Reported measurements

As measured, MgO (isotropic aggregate, zero pressure) is found to have a Poisson's ratio of 0.17.
As measured, PbTe (Fm-3m, rock salt, from stiffness constants, along [100]) is found to have a Poisson's ratio of 0.07.
Pt0.826Rh0.174 (10 wt% Rh, 1373 K) was studied experimentally, and its Poisson's ratio equals 0.39.
As measured, Mo is found to have a Poisson's ratio of 0.31.
As measured, CsBr (Pm-3m, CsCl type, Hill average of single-crystal constants, 298 K) is found to have a Poisson's ratio of 0.26.
Ti (873 K) was studied experimentally, and its Poisson's ratio equals 0.36.
As measured, GaAs is found to have a Poisson's ratio of 0.23.
Si3N4 (ceramic, sintered with Y2O3 sintering aid, 298 K) was studied experimentally, and its Poisson's ratio equals 0.23.
Ti (α) was studied experimentally, and its Poisson's ratio equals 0.36.
B4C (298 K) was studied experimentally, and its Poisson's ratio equals 0.17.
Ir (Fm-3m, A1 (fcc)) was studied experimentally, and its Poisson's ratio equals 0.26.
SiC (ceramic, sintered substrate) was studied experimentally, and its Poisson's ratio equals 0.15.
Fe (Armco iron) was studied experimentally, and its Poisson's ratio equals 0.29.
WC1.007 (polycrystal, hot-pressed, adjusted to zero porosity, 298 K) was studied experimentally, and its Poisson's ratio equals 0.18.
As measured, SiC (material of density 3.1 g/cm3) is found to have a Poisson's ratio of 0.14.
Al2O3 (ceramic, 99.8% purity) was studied experimentally, and its Poisson's ratio equals 0.22.
Ni (hard temper) was studied experimentally, and its Poisson's ratio equals 0.31.
Mg1.8Fe0.2SiO4 (olivine, isotropic aggregate average, 300 K) was studied experimentally, and its Poisson's ratio equals 0.25.
As measured, Pb (fcc) is found to have a Poisson's ratio of 0.44.
As measured, Al2O3 (R-3c, ceramic, α, 99% alumina ceramic, 273 to 1073 K) is found to have a Poisson's ratio of 0.28.
Al67Ti25Cr8 (Pm-3m, L1_2) was studied experimentally, and its Poisson's ratio equals 0.13.
As measured, Tm2O3 (791 K) is found to have a Poisson's ratio of 0.29.
V was studied experimentally, and its Poisson's ratio equals 0.35.
As measured, W (isotropic average from single-crystal elastic constants, 673 K) is found to have a Poisson's ratio of 0.28.
As measured, Ag (isotropic) is found to have a Poisson's ratio of 0.38.
KCl (polycrystal, cubic, polycrystal average from single-crystal data, 293 K) was studied experimentally, and its Poisson's ratio equals 0.27.
Cs (Im-3m, bcc) was studied experimentally, and its Poisson's ratio equals 0.3.
As measured, Al2O3 (R-3c, corundum) is found to have a Poisson's ratio of 0.23.
ZrNiSn (polycrystal, half-Heusler) was studied experimentally, and its Poisson's ratio equals 0.25.
Si (Fd-3m, diamond, 300 K) was studied experimentally, and its Poisson's ratio equals 0.27.
As measured, Al2O3 (R-3c, corundum) is found to have a Poisson's ratio of 0.24.
Ta (298 K) was studied experimentally, and its Poisson's ratio equals 0.34.